Laboratory data

## Cs
Experimental results
Young's modulus: 1.72 GPa

## Mg (polycrystal, 293 K)
Experimental results
Young's modulus: 43 GPa

## SiO2 (amorphous, film, thermal oxide, approximate)
Experimental results
Young's modulus: 70 GPa

## Al68.7Pd21.7Mn9.6 (icosahedral quasicrystal, 298 K)
Experimental results
Young's modulus: 167 GPa

## Al (commercial-purity sheath aluminium)
Experimental results
Young's modulus: 70.6 GPa

## Re (296 K)
Experimental results
Young's modulus: 454 GPa

## BeO (ceramic, 99.5% BeO, density 2.85-2.88 g/cm3)
Experimental results
Young's modulus: 352 GPa

## B4C
Experimental results
Young's modulus: 441.3 GPa

## Cu (polycrystal, average modulus, 298 K)
Experimental results
Young's modulus: 110 GPa

## Au (film, free-standing film, 0.8 um thick)
Experimental results
Young's modulus: 82 GPa

## BN (monolayer, hexagonal (h-BN), little change from 1 to 9 layers, in the basal plane)
Experimental results
Young's modulus: 865 GPa

## Si (film, polysilicon, 10 um thick)
Experimental results
Young's modulus: 167 GPa

## Ru
Experimental results
Young's modulus: 413.8 GPa

## Al2O3 (density 3990 kg/m3, read from graph, 298 K)
Experimental results
Young's modulus: 403.9 GPa

## Ti0.99O0.01 (α, O in solid solution, 298 K)
Experimental results
Young's modulus: 115.23 GPa

## Mo2C (P63/mmc, polycrystal, hexagonal close-packed L'3)
Experimental results
Young's modulus: 533.48 GPa

## Au (polycrystal, wrought, annealed)
Experimental results
Young's modulus: 79.9 GPa

## BaTiO3 (ceramic, poled, varies with composition and fabrication)
Experimental results
Young's modulus: 110 GPa

## Au (293 K)
Experimental results
Young's modulus: 78 GPa

## GaP (along [100])
Experimental results
Young's modulus: 103.4 GPa

## Zr (polycrystal, arc-melted sponge Zr, 298 K)
Experimental results
Young's modulus: 87.9 GPa

## Cr2AlC (polycrystal, hot-pressed with excess Al, single-phase, 298 K)
Experimental results
Young's modulus: 278 GPa

## Pd (polycrystal, coarse-grained, fully dense)
Experimental results
Young's modulus: 123 GPa

## C (amorphous, film, amorphic diamond, diamond-like carbon, a-C)
Experimental results
Young's modulus: 369 GPa